By experiment, one obtains for Co (from heat capacity below 20 K, calorimetric) a Debye temperature of 443 K. By experiment, one obtains for MoS2 (fit at T near theta/2, calorimetric) a Debye temperature of 290 K. Measurements on W (for T near half the Debye temperature, calorimetric) yield a Debye temperature of 315 K. By experiment, one obtains for V2AlC (211 MAX phase, calorimetric) a Debye temperature of 658 K.